Ca2PbAlF9 (mean, 8-coordinate Ca2 site, for Ca-F) | lab-measured | bond length 2.361 Å
Ta2S (shortest, between antiprism centres, for Ta-Ta) | lab-measured | bond length 2.8 Å
CeCrSb3 (Pbcm, CeCrSb3 type, shorter edge of nearly square Sb net, for Sb-Sb) | lab-measured | bond length 3.039 Å
Cu (rounded value, for Cu-Cu) | lab-measured | bond length 2.5 Å
Rh2P (Fm-3m, fluorite type, for Rh-P) | lab-measured | bond length 2.39 Å
CaAl2Si2O8 (anorthite, mean of tetrahedron, site 0z00, for Si-O) | lab-measured | bond length 1.616 Å
Sc3FeC4 (Sc(2) site, for Sc-C) | lab-measured | bond length 2.3631 Å
BaYYbF8 (C2/m, shortest distance, site shared equally by Y and Yb, for Y-F) | lab-measured | bond length 2.2219 Å